Measured properties

Q: What piezoelectric coefficient d31 has been measured for Pb(Ti0.48Zr0.52)O3 (ceramic, tetragonal perovskite, poled ceramic)?
A: -94 pC/N.

Task: give the experimental result for ZnO (hexagonal).
Answer: piezoelectric coefficient d31 -5.43 pC/N

Q: What piezoelectric coefficient d31 has been measured for PbZn0.3033Nb0.6067Ti0.09O3 (tetragonal perovskite, transverse, poled along pseudocubic [001], 403 K)?
A: -266 pC/N.

Task: give the experimental result for PbTiO3 (film, RF magnetron sputtered).
Answer: piezoelectric coefficient d31 -4.3 pC/N

Task: give the experimental result for PbMn0.02Nb0.04Zr0.423Ti0.517O3 (film, tetragonal perovskite, approximate, effective transverse coefficient, c-axis single-crystal film on MgO).
Answer: piezoelectric coefficient d31 -121 pC/N

Task: give the experimental result for PbTiO3 (tetragonal perovskite, 298 K).
Answer: piezoelectric coefficient d31 -27 pC/N

Task: give the experimental result for BaTiO3 (effective, [111]-poled multidomain, 80 um domains, along [111], 298 K).
Answer: piezoelectric coefficient d31 -85.3 pC/N

Task: give the experimental result for BaTiO3 (P4mm, tetragonal, [111]-poled engineered domains, 40 um domain size, along [111]).
Answer: piezoelectric coefficient d31 -97.8 pC/N